As measured, CrVO4 (phase II, optical absorption) is found to have a pressure slope of the gap of 1.9 meV/GPa. As measured, RbCl (Fm-3m, NaCl structure, from exciton energy shift) is found to have a pressure slope of the gap of 160 meV/GPa. GaP (indirect gap, valence Gamma to conduction X) was studied experimentally, and its pressure slope of the gap equals -11 meV/GPa. Ge (amorphous, film, optical (Tauc) gap, hydrostatic, annealed, 298 K) was studied experimentally, and its pressure slope of the gap equals 35 meV/GPa. As2Se3 (shift of optical absorption edge, optical absorption, 274 K) was studied experimentally, and its pressure slope of the gap equals -140 meV/GPa. GaAs (direct gap at zone centre) was studied experimentally, and its pressure slope of the gap equals 117 meV/GPa. As measured, GaAs (optical gap, hydrostatic, 298 K) is found to have a pressure slope of the gap of 113 meV/GPa. As measured, CdSiP2 (I-42d, chalcopyrite, pseudodirect gap, absorption) is found to have a pressure slope of the gap of -7 meV/GPa. GaSb (direct gap) was studied experimentally, and its pressure slope of the gap equals 147 meV/GPa. As measured, Cd0.9Mn0.1Se (P63mc, wurtzite, linear coefficient at zero pressure of quadratic fit, 0-2 GPa, absorption edge in DAC, 298 K) is found to have a pressure slope of the gap of 54 meV/GPa. C (Fd-3m, diamond, indirect gap, approximate) was studied experimentally, and its pressure slope of the gap equals 7 meV/GPa. As measured, GaN (P63mc, film, wurtzite, from free exciton shift, up to 6 GPa) is found to have a pressure slope of the gap of 39 meV/GPa. GaAs (direct gap, linear term of empirical quadratic fit at zero pressure) was studied experimentally, and its pressure slope of the gap equals 126 meV/GPa. As measured, GaAs (direct gap, hydrostatic coefficient from [110] stress, piezoelectroreflectance) is found to have a pressure slope of the gap of 115 meV/GPa. As measured, Cd0.6Mn0.4Te (direct gap, linear coefficient) is found to have a pressure slope of the gap of 79 meV/GPa. As measured, InP (direct) is found to have a pressure slope of the gap of 85 meV/GPa.